ICl by measurement -> heat of fusion 11.1 kJ/mol
BeBr2 (orthorhombic) by measurement -> heat of fusion 10 kJ/mol
NaCl by measurement -> heat of fusion 27.44 kJ/mol
Al by measurement -> heat of fusion 10.71 kJ/mol
RbCl by measurement -> heat of fusion 24.4 kJ/mol
MgF2 (tetragonal) by measurement -> heat of fusion 58.2 kJ/mol
Tl4SiSe4 by measurement -> heat of fusion 17.6 kJ/mol
SrCl2 (beta) by measurement -> heat of fusion 16.221 kJ/mol
InP (F-43m, zincblende) by measurement -> heat of fusion 62.7 kJ/mol
K2B8O13 by measurement -> heat of fusion 125.1 kJ/mol
NaHSO4 by measurement -> heat of fusion 10.4 kJ/mol
LiClO3 by measurement -> heat of fusion 10.3 kJ/mol
Al2O3 (α (corundum)) by measurement -> heat of fusion 111.1 kJ/mol
SrCl2 by measurement -> heat of fusion 17.5 kJ/mol
Dy (β) by measurement -> heat of fusion 11.351 kJ/mol
B2O3 by measurement -> heat of fusion 22.01 kJ/mol
NiCl2 by measurement -> heat of fusion 77 kJ/mol
GeO2 (hexagonal) by measurement -> heat of fusion 17.2 kJ/mol
TcF6 by measurement -> heat of fusion 4.72 kJ/mol
Pr (β) by measurement -> heat of fusion 6.904 kJ/mol
Br2 (solid) by measurement -> heat of fusion 10.57 kJ/mol
Th by measurement -> heat of fusion 14 kJ/mol
WOBr4 by measurement -> heat of fusion 61 kJ/mol
Na2S2O3(H2O)5 (incongruent melting) by measurement -> heat of fusion 49.8 kJ/mol